Measured properties

Experiments find that BaS4(H2O) (central bond of S4 chain, for S-S) has a bond length of 2.1 Å. Experiment gives Ca3Er3Ge2BO13 (F-43m, for B-O) a bond length of 1.5 Å. Experiments find that PaO2 (Fm-3m, fluorite, for Pa-O) has a bond length of 2.4 Å. Experiments find that PuO2 (eight oxygen neighbours, for Pu-O) has a bond length of 2.3 Å.